Values from experiment

Q: What saturation moment per atom has been measured for MgRh1.5Fe0.5O4 (Fd-3m, polycrystal, spinel)?
A: 0.059 μB.